Ba0.6Sr0.4TiO3
Band gap: 3.1 eV

Sr₄Ta₂O₉
Band gap: 4.81 eV